## ZnTe (F-43m, zincblende, isotropic polycrystal average)
Experimental results
Young's modulus: 64 GPa

## Sm (α-Sm)
Experimental results
Young's modulus: 49.7 GPa

## Co (P63/mmc, α (hcp))
Experimental results
Young's modulus: 210 GPa

## SiC (ceramic, hot-pressed, typical commercial, 3.23 g/cm3, 293 K)
Experimental results
Young's modulus: 440 GPa

## Nb (polycrystal, annealed, 296 K)
Experimental results
Young's modulus: 105 GPa

## Si3N4 (ceramic, commercial gas-pressure sintered and HIPed ceramic)
Experimental results
Young's modulus: 310 GPa

## Ni (whisker, along its axis)
Experimental results
Young's modulus: 214 GPa

## Fe (cubic, 298 K)
Experimental results
Young's modulus: 205.87 GPa

## Be (wire, 298 K)
Experimental results
Young's modulus: 315 GPa

## SiO2 (amorphous, fiber)
Experimental results
Young's modulus: 70 GPa

## Ag (in tension)
Experimental results
Young's modulus: 75.8 GPa

## TaNbHfZrTi
Experimental results
Young's modulus: 87 GPa